Values from experiment

Experiment gives InSb (guide value, pure material, 300 K) a hole mobility of 750 cm²/(V s).
Experiment gives Hg0.69Cd0.31Te (film, 4e+16 carriers per cm³, p-type, P-doped, 200 C Hg-saturated anneal, Hall, 77 K) a hole mobility of 186 cm²/(V s).
Experiment gives InSb (film, 1e+17 carriers per cm³, p-type evaporated film, approximate, 298 K) a hole mobility of 500 cm²/(V s).
Experiments find that C (diamond, homoepitaxial CVD film, boron-doped, acceptor density 6e17 cm-3, 340 K) has a hole mobility of 1200 cm²/(V s).
Experiments find that SiC (P63mc, 6H, acceptor doping 1e16 cm-3) has a hole mobility of 90 cm²/(V s).
Experiments find that ZnTe (2e+14 carriers per cm³, p-type, open-tube vapour phase growth with HCl) has a hole mobility of 102 cm²/(V s).
Experiment gives Ba0.03Sr0.97TiO3 (1273 K) a hole mobility of 0.1 cm²/(V s).
Experiment gives CdSe (300 K) a hole mobility of 75 cm²/(V s).
Experiment gives In0.53Ga0.47As (F-43m, zincblende) a hole mobility of 300 cm²/(V s).
Experiment gives GaAs (F-43m, 1e+19 carriers per cm³, zincblende, 300 K) a hole mobility of 50 cm²/(V s).
Experiment gives InSb (F-43m, zincblende, carrier density below 1e15 cm-3, 77 K) a hole mobility of 9000 cm²/(V s).
Experiments find that PtSb2 (Pa-3, pyrite, Hall, 77 K) has a hole mobility of 7300 cm²/(V s).
Experiment gives Cu2S (p-type, degenerate, stoichiometry varies) a hole mobility of 25 cm²/(V s).
Experiments find that Mg2Sn (300 K) has a hole mobility of 150 cm²/(V s).
Experiment gives GaN (film, approximate, p-type by Ca or Ca+P implantation, annealed at 1150 °C, Hall) a hole mobility of 7 cm²/(V s).
Experiments find that Ge (very pure, drift, 290 K) has a hole mobility of 1900 cm²/(V s).
Experiment gives CuI (F-43m, γ, zincblende) a hole mobility of 110 cm²/(V s).
Experiments find that GaN (film, 8e+15 carriers per cm³, zincblende, p-type, undoped, Hall factor taken as 1, Hall, 298 K) has a hole mobility of 50 cm²/(V s).
Experiments find that CoSb3 (1.6e+19 carriers per cm³, skutterudite, p-type, doped with 0.1 at% Sn, 298 K) has a hole mobility of 590 cm²/(V s).
Experiments find that Si (Fd-3m, diamond, drift, 300 K) has a hole mobility of 450 cm²/(V s).
Experiment gives Si (lattice (intrinsic) mobility) a hole mobility of 480 cm²/(V s).
Experiments find that GeTe (R3m, 7e+20 carriers per cm³, rhombohedral, 300 K) has a hole mobility of 67 cm²/(V s).
Experiments find that GaSb (listed as (light) hole mobility, 298 K) has a hole mobility of 1400 cm²/(V s).
Experiment gives AlSb (highest experimental value, Hall, 300 K) a hole mobility of 400 cm²/(V s).